| composition | melting point [°C], measured |
|---|---|
| Pt0.6969Ir0.3031 | 1890 |
| ZrI4 (under elevated pressure, sublimes at 431 C) | 499 |
| U0.8Pu0.2N | 2780 |
| (Na2SiO3)0.7(BaSiO3)0.3 (solid solution at melting minimum) | 905 |
| CsSrBr3 | 759 |
| B4C (rhombohedral) | 2450 |
| KTaO3 (incongruent) | 1370 |
| TaC0.99 (Fm-3m, B1) | 3983 |
| NbC0.79 (congruent, 44 at.% C) | 3613 |
| K3BiCl6 | 580 |
| KNbO3 (incongruent) | 1039 |
| OsCl4 | 323 |